Measured properties

AlSb (guide value, pure material, 300 K) by measurement -> electron mobility 300 cm²/(V s)
ZnO (film, 1.4e+20 carriers per cm³, n-type, P-implanted, annealed at 750 C, Hall, 298 K) by measurement -> electron mobility 12.44 cm²/(V s)
InSb by measurement -> electron mobility 76000 cm²/(V s)
In0.53Ga0.47As (film, undoped LPE layer, Hall, 300 K) by measurement -> electron mobility 10200 cm²/(V s)
ZnO (film, 1.4e+21 carriers per cm³, Al-doped 2 wt%, sputtered on glass, about 100 nm thick, Hall, 4.2 K) by measurement -> electron mobility 9.8 cm²/(V s)
ZnO (film, 6.8e+20 carriers per cm³, heavily Ga-doped (GZO), DC sputtered on quartz) by measurement -> electron mobility 7.9 cm²/(V s)
Bi2Se3 (tetradymite, 298 K) by measurement -> electron mobility 600 cm²/(V s)
ZnO (film, 6.1e+18 carriers per cm³, n-type, grown at 1 mTorr oxygen on sapphire, Hall, 300 K) by measurement -> electron mobility 13.5 cm²/(V s)
ZnO (purest material, drift, 300 K) by measurement -> electron mobility 200 cm²/(V s)
Ga2O3 (film, 8.4e+19 carriers per cm³, β, Si-doped, homoepitaxial PLD film on (010) substrate, Hall) by measurement -> electron mobility 22.2 cm²/(V s)
Al0.13Ga0.87As (film, 3e+15 carriers per cm³, 75 K) by measurement -> electron mobility 2300 cm²/(V s)
ZnO (P63mc, film, 4.4e+18 carriers per cm³, wurtzite, n-type, undoped, repeated growth and annealing in Ar) by measurement -> electron mobility 74.6 cm²/(V s)
InP (300 K) by measurement -> electron mobility 5400 cm²/(V s)
Hg0.756Cd0.244Te (film, 1.1e+16 carriers per cm³, n-type, In-doped MBE layer; temperature not stated for mobility (lifetime quoted at 80 K)) by measurement -> electron mobility 100000 cm²/(V s)
InAs (film, heavily Si-doped thin film, sheet density 1.93e13 cm-2, Hall, 295 K) by measurement -> electron mobility 5520 cm²/(V s)
SnSe (polycrystal, 3.9e+19 carriers per cm³, n-type, 2% Sb-doped, sintered nanostructured, 823 K) by measurement -> electron mobility 8.55 cm²/(V s)
GaSb (F-43m, zincblende, highest reported value, Hall, 300 K) by measurement -> electron mobility 4000 cm²/(V s)
S (orthorhombic, thermally activated hopping, drift, 292 K) by measurement -> electron mobility 0.00055 cm²/(V s)
AgCl (Fm-3m, rock salt) by measurement -> electron mobility 50 cm²/(V s)
Bi2Te3 (hexagonal, 300 K) by measurement -> electron mobility 1300 cm²/(V s)
ZnO (film, 5.9e+20 carriers per cm³, Al-doped, n-type, Hall) by measurement -> electron mobility 16.8 cm²/(V s)
GaN (film, n-type, unintentionally doped, peak mobility, 5e16 cm-3 electrons at 300 K, Hall, 130 K) by measurement -> electron mobility 1450 cm²/(V s)
InP (9.3e+12 carriers per cm³, undoped, annealed, conductive, Hall) by measurement -> electron mobility 4510 cm²/(V s)
Ga2O3 (C2/m, film, 1e+17 carriers per cm³, β, approximate, Si- or Sn-doped, homoepitaxial on (010)) by measurement -> electron mobility 130 cm²/(V s)
SiC (P63mc, 4H, maximum, 300 K) by measurement -> electron mobility 900 cm²/(V s)
InSb (F-43m, zincblende, 77 K) by measurement -> electron mobility 1000000 cm²/(V s)
GaAs (3e+15 carriers per cm³, n-type, ohmic (low field), 1.2 K) by measurement -> electron mobility 1200 cm²/(V s)
Si (relatively pure, lattice scattering limited, 300 K) by measurement -> electron mobility 1500 cm²/(V s)
Si0.9959C0.0041 (film, P-doped, tensile strained, about 1e19 cm-3 interstitial C, Hall, 298 K) by measurement -> electron mobility 854 cm²/(V s)
YN (film, 7.7e+19 carriers per cm³, Hall, 298 K) by measurement -> electron mobility 10.4 cm²/(V s)
GaN (film, 5.6e+16 carriers per cm³, undoped, n-type, on sapphire, Hall) by measurement -> electron mobility 208 cm²/(V s)
In0.53Ga0.47As by measurement -> electron mobility 13000 cm²/(V s)